According to lab measurements, CoI2 has a melting point of 790 K.

In the laboratory, H3PO4 (orthorhombic) shows a melting point of 316 K.

In the laboratory, H2 (solid, para-hydrogen, triple point) shows a melting point of 13.803 K.

According to lab measurements, BaAl2Si2O8 has a melting point of 1990 K.

In the laboratory, Li2BeF4 (R-3, phenacite type, congruent) shows a melting point of 732.2 K.

According to lab measurements, HfC has a melting point of 4158 K.

According to lab measurements, SrZrO3 (perovskite) has a melting point of 2883 K.

In the laboratory, GeSe shows a melting point of 940.15 K.

In the laboratory, PCl3 shows a melting point of 182.82 K.

According to lab measurements, CdTe has a melting point of 1372 K.

According to lab measurements, CuBr (α) has a melting point of 761 K.

According to lab measurements, NaNO3 (I) has a melting point of 579.5 K.

According to lab measurements, F2O (solid) has a melting point of 49.4 K.

In the laboratory, LiNbO3 (hexagonal) shows a melting point of 1523 K.

According to lab measurements, CuI (F-43m, cubic f.c. (B3)) has a melting point of 871 K.

According to lab measurements, Zn2SiO4 (rhombohedral) has a melting point of 1785 K.